SiO2 (amorphous, film, visible) | experimental | refractive index 1.485
MgF2 (at 8000 nm, 298 K) | experimental | refractive index 1.2634
Si (amorphous, film, hydrogenated, 8% H2) | experimental | refractive index 3.561
(NH4)4Fe(CN)6(H2O)1.5 (at 589 nm, middle principal value) | experimental | refractive index 1.59
MgF2 (ceramic, at 4000 nm, hot pressed, 298 K) | experimental | refractive index 1.353
Cs2SeO4 (at 589 nm, orthorhombic, greatest principal value) | experimental | refractive index 1.6003
SiC (at 616 nm, uniaxial polytype, not named, in the basal plane) | experimental | refractive index 2.6411
MoO3(H2O)2 (P21/c, at 589 nm, sidwillite, middle principal value) | experimental | refractive index 2.21
Al(OH)3 (at 589 nm, doyleite, middle principal value) | experimental | refractive index 1.553
TiO2 (at 380 nm, thin-film databook value) | experimental | refractive index 2.55
Li2S2O6(H2O) (at 589 nm, greatest principal value) | experimental | refractive index 1.5788
Pt(NH3)2Cl2 (at 589 nm, middle principal value) | experimental | refractive index 1.79
PbF2 (at 10000 nm, cubic) | experimental | refractive index 1.66
Na2HPO4(H2O)7 (at 589 nm, monoclinic, middle principal value) | experimental | refractive index 1.4423
NaCl (infrared optical material) | experimental | refractive index 1.52
NH4H2PO4 (at 589 nm, tetragonal, in the basal plane, 298 K) | experimental | refractive index 1.525
Y2O3 (film, at 630 nm, electron-beam evaporated, 240 C bake) | experimental | refractive index 1.72
Al2SiO5 (at 589 nm, sillimanite, greatest principal value) | experimental | refractive index 1.673
Ca16Si24O60(OH)8(H2O)14 (P-1, at 589 nm, gyrolite, natural mineral, greatest principal value) | experimental | refractive index 1.549
Be3Al2Si6O18 (at 589 nm, beryl, bluish crystal, in the basal plane) | experimental | refractive index 1.5731
H3BO3 (at 589 nm, triclinic, greatest principal value, 298 K) | experimental | refractive index 1.462
LiTaO3 (at 800 nm, along c) | experimental | refractive index 2.16
AsI3 (D0_5 type, in the basal plane) | experimental | refractive index 2.59
SrF2 (at 1319 nm) | experimental | refractive index 1.4316
SiO1.9 (amorphous, film, plasma deposited at 200 C) | experimental | refractive index 1.47
Mg(NO3)2(H2O)6 (at 589 nm, nitromagnesite, least principal value) | experimental | refractive index 1.34
SiO2 (at 589 nm, quartz, hexagonal (called α in source), high-temperature form, least principal value) | experimental | refractive index 1.53
RbCl (at 589.3 nm) | experimental | refractive index 1.49
Ca2AlFeO5 (at 671 nm, brownmillerite, lithium light, greatest principal value) | experimental | refractive index 2.04
InP (at 619.9 nm) | experimental | refractive index 3.549
Au (at 600 nm, bulk metal) | experimental | refractive index 0.23
TiO2 (Pbca, at 589 nm, brookite, least principal value, 573 K) | experimental | refractive index 2.588